Reported measurements

K3Na(SO4)2 (P-3m1, at 589 nm, aphthitalite, in the basal plane) by measurement -> refractive index 1.493
Mn2SiO4 (at 589 nm, tephroite, middle principal value) by measurement -> refractive index 1.786
Ca2H2Si2O7(H2O) (Fdd2, at 589 nm, suolunite, middle principal value) by measurement -> refractive index 1.62
Ni (film, at 10500 nm, evaporated) by measurement -> refractive index 8.86
SiO2 (amorphous, average over visible light) by measurement -> refractive index 1.46
MoTe2 (P63/mmc, 2H, long-wavelength limit, n-type, in the basal plane, 77 K) by measurement -> refractive index 4.9
Tl2Zn(SO4)2(H2O)6 (at 486 nm, monoclinic, greatest principal value) by measurement -> refractive index 1.6291
SiO2 (at 589 nm, silica-ZSM-22, mean index, microporous framework) by measurement -> refractive index 1.415
YVO4 (at 808 nm, tetragonal, Nd-doped laser crystal, along c) by measurement -> refractive index 2.1858
Al2O3 (R-3c, at 700 nm, ruby, doped with 0.05% Cr, in the basal plane) by measurement -> refractive index 1.763
Al (film, at 578 nm) by measurement -> refractive index 0.93
KBr (average index) by measurement -> refractive index 1.56
CoSO4(H2O) (at 589 nm, middle principal value) by measurement -> refractive index 1.639
SiO2 (cristobalite, single average value) by measurement -> refractive index 1.49
LiNbO3 (at 632.8 nm, congruent Li/Nb=0.972, in the basal plane) by measurement -> refractive index 2.2909
Ba2NaNb5O15 (at 532.1 nm, along a) by measurement -> refractive index 2.3672
BeAl2O4 (Pnma, at 589 nm, chrysoberyl, greatest principal value) by measurement -> refractive index 1.755
Y2O3 (at 589 nm, 6-coordinate polymorph) by measurement -> refractive index 1.915
KH2PO4 (at 200 nm, in air, in the basal plane) by measurement -> refractive index 1.621
BaFe2TiSi2O9 (P21/m, at 589 nm, bafertisite, greatest principal value) by measurement -> refractive index 1.86
MgSO4(H2O)6 (C2/c, at 589 nm, hexahydrite, middle principal value, 298 K) by measurement -> refractive index 1.453
In2O3 (film, at 550 nm, dip-coated film) by measurement -> refractive index 1.95
MgF2 (at 460 nm, in the basal plane) by measurement -> refractive index 1.384
Li2SiO3 (at 589 nm, greatest principal value) by measurement -> refractive index 1.61
Na5Ti2(Si2O7)(PO4)O2 (P1, at 589 nm, lomonosovite, least principal value) by measurement -> refractive index 1.67
AlF3 by measurement -> refractive index 1.385
Rh (film, at 1500 nm, indicative, varies with preparation) by measurement -> refractive index 3.636
KF (at 200 nm, cubic, 298 K) by measurement -> refractive index 1.426
Ca5(PO4)3F (at 447 nm, fluorapatite, natural crystal, in the basal plane) by measurement -> refractive index 1.6497
Na3AlF6 (at 589 nm, greatest principal value) by measurement -> refractive index 1.3387
LiTaO3 (at 800 nm, along c, 293 K) by measurement -> refractive index 2.1579
Al2Si4O10(OH)2 (at 589 nm, pyrophyllite, single value for birefringent mineral) by measurement -> refractive index 1.58